Values from experiment

Experiment gives KClO3 (at 589 nm, least principal value) a refractive index of 1.409.
Experiments find that NaNO2 (at 589 nm, least principal value) has a refractive index of 1.355.
Experiments find that SiO2 (amorphous, film, PECVD from SiH4+O2 at 300 C, may contain hydrogen) has a refractive index of 1.46.
Experiments find that Li2SO4 (P21/c, at 589 nm, monoclinic, middle principal value) has a refractive index of 1.465.